Values from experiment

PuB4O6(OH)2Cl by measurement -> monoclinic angle β 105.17 °
Li3V2(PO4)3 (monoclinic) by measurement -> monoclinic angle β 90.452 °
Na3Mn(PO4)(CO3) (sidorenkite) by measurement -> monoclinic angle β 90.06 °
SnBr4 (monoclinic, 293 K) by measurement -> monoclinic angle β 103.6 °